Experimental results

## Ca0.75Fe4Sb12 (Im-3, polycrystal, skutterudite, 99% dense, 298 K)
Lab-measured results
Poisson's ratio: 0.25

## U (orthorhombic)
Lab-measured results
Poisson's ratio: 0.2

## Ti3SiC2 (polycrystal, 298 K)
Lab-measured results
Poisson's ratio: 0.192

## ZrO2 (ceramic, tetragonal, TZP ceramic)
Lab-measured results
Poisson's ratio: 0.31

## Si3N4 (ceramic, hot isostatically pressed, average of commercial grades)
Lab-measured results
Poisson's ratio: 0.28

## Y1.82Th0.09O2.91 (ceramic, single-phase Y2O3 + 9 mol% ThO2, under 1% porosity, 673 K)
Lab-measured results
Poisson's ratio: 0.295

## Cu (polycrystal, 99.95% pure, annealed, 298 K)
Lab-measured results
Poisson's ratio: 0.35

## Si (mean value over orientations, 300 K)
Lab-measured results
Poisson's ratio: 0.222

## ThO2
Lab-measured results
Poisson's ratio: 0.284

## Mg65Cu25Y10 (amorphous)
Lab-measured results
Poisson's ratio: 0.329

## ReO3 (cubic, Hill average from single-crystal elastic constants, 293 K)
Lab-measured results
Poisson's ratio: 0.235

## HfO2
Lab-measured results
Poisson's ratio: 0.2

## BeAl2O4 (Pnma, alexandrite, Cr-doped)
Lab-measured results
Poisson's ratio: 0.3

## Se (from measured elastic constants)
Lab-measured results
Poisson's ratio: 0.27

## SiO2 (amorphous, 298 K)
Lab-measured results
Poisson's ratio: 0.17

## SiC (ceramic, SiC-B commercial ceramic, ambient value)
Lab-measured results
Poisson's ratio: 0.16

## Al2O3 (corundum, isotropic polycrystalline average)
Lab-measured results
Poisson's ratio: 0.24

## Ca(OH)2 (P-3m1, polycrystal, portlandite, polycrystal average from single-crystal elastic constants)
Lab-measured results
Poisson's ratio: 0.225

## BeAl2O4
Lab-measured results
Poisson's ratio: 0.3

## SiC (ceramic, hot-pressed, 99.3% SiC, 3.221 g/cm3)
Lab-measured results
Poisson's ratio: 0.164

## Pr (α, dhcp)
Lab-measured results
Poisson's ratio: 0.281

## Fe2SiO4 (olivine, Hill average of single-crystal constants, 298 K)
Lab-measured results
Poisson's ratio: 0.336

## ZrC (Fm-3m, rock salt, from stiffness constants, along [100])
Lab-measured results
Poisson's ratio: 0.17

## Be (P63/mmc, α (A3), 298 K)
Lab-measured results
Poisson's ratio: 0.02

## Al2O3 (ceramic, 99.9% pure, MgO-doped, under 0.1% porosity)
Lab-measured results
Poisson's ratio: 0.23

## KCl (Fm-3m, polycrystal, NaCl type, Voigt average from single-crystal elastic constants)
Lab-measured results
Poisson's ratio: 0.25

## SiO2 (amorphous, silica glass, 296 K)
Lab-measured results
Poisson's ratio: 0.17

## MgF2
Lab-measured results
Poisson's ratio: 0.276

## H2O (P63/mmc, ice Ih, nu12 = -S12/S11, stress and transverse strain both in basal plane, in the basal plane, 257 K)
Lab-measured results
Poisson's ratio: 0.415

## W ((100) face, in-plane ratio, from elastic compliances, along [100])
Lab-measured results
Poisson's ratio: 0.287

## Ba2DyAlO5 (ceramic)
Lab-measured results
Poisson's ratio: 0.233

## Al6Si2O13 (mullite)
Lab-measured results
Poisson's ratio: 0.238